Laboratory data

## SrO (100 K)
Measured results
thermal conductivity: 40 W/(m K)

## BN (h-BN, suspended bilayer, in the basal plane, 298 K)
Measured results
thermal conductivity: 484 W/(m K)

## W (commercial purity, 298 K)
Measured results
thermal conductivity: 155 W/(m K)

## Ge (cubic, 298 K)
Measured results
thermal conductivity: 60.2 W/(m K)

## Ge (1000 K)
Measured results
thermal conductivity: 17.39 W/(m K)

## AlN (ceramic, hot-pressed, 473 K)
Measured results
thermal conductivity: 30.1 W/(m K)

## Se (amorphous, 273 K)
Measured results
thermal conductivity: 0.43 W/(m K)

## BeO (ceramic, 99.6% pure, 373 K)
Measured results
thermal conductivity: 190 W/(m K)

## SiC (ceramic, hot pressed, 873 K)
Measured results
thermal conductivity: 50 W/(m K)

## Y2SiO5 (undoped)
Measured results
thermal conductivity: 5 W/(m K)

## VC (Fm-3m, NaCl type)
Measured results
thermal conductivity: 38.9 W/(m K)

## Te2Br4Cl4 (298 K)
Measured results
thermal conductivity: 0.5 W/(m K)

## Ag (>99% pure)
Measured results
thermal conductivity: 418 W/(m K)

## KCl (315 K)
Measured results
thermal conductivity: 6.53 W/(m K)

## Al2O3 (ceramic, sample density 3.8 g/cm3, 673 K)
Measured results
thermal conductivity: 13 W/(m K)

## Pt (400 K)
Measured results
thermal conductivity: 71.6 W/(m K)